[experimental] Ca65Al35 (amorphous): Seebeck coefficient = 2 μV/K
[experimental] Fe (older Pb reference scale, 200 K): Seebeck coefficient = 17 μV/K
[experimental] Sn0.99In0.01Se (polycrystal, 2.9e+17 carriers per cm³, p-type, parallel to pressing direction, 823 K): Seebeck coefficient = 350 μV/K
[experimental] CuAlO2 (film, 1.2e+18 carriers per cm³, delafossite, p-type, sputtered, annealed 90 min, oxygen-excess CuAlO2.10, 300 K): Seebeck coefficient = 230 μV/K
[experimental] Al (298 K): Seebeck coefficient = -1.8 μV/K
[experimental] Ru (older Pb reference scale, 200 K): Seebeck coefficient = -1.5 μV/K
[experimental] CuCr2Se4 (Fd-3m, spinel, 298 K): Seebeck coefficient = 40 μV/K
[experimental] Ti (orientation average, 80 K): Seebeck coefficient = -3 μV/K
[experimental] Mo (Im-3m, bcc): Seebeck coefficient = 5.9 μV/K
[experimental] Mg3Sb2 (polycrystal, 1.8e+18 carriers per cm³, p-type, ball milled, spark plasma sintered, 298 K): Seebeck coefficient = 320 μV/K
[experimental] LaC2 (I4/mmm, polycrystal, CaC2 type, 293 K): Seebeck coefficient = -1.8 μV/K
[experimental] La2.16Ca0.811Te4 (polycrystal, 5.5e+20 carriers per cm³, 298 K): Seebeck coefficient = -50.7 μV/K
[experimental] MnSi1.75 (higher manganese silicide, undoped p-type, typical hole density 2.0-2.5e21 cm-3, along c, 600 to 650 K): Seebeck coefficient = 280 μV/K
[experimental] PbSe (1e+20 carriers per cm³, face-centred cubic, n-type, 1% Sb-doped, 298 K): Seebeck coefficient = -40 μV/K
[experimental] Cr3Ge: Seebeck coefficient = 13 μV/K
[experimental] NbB: Seebeck coefficient = -8 μV/K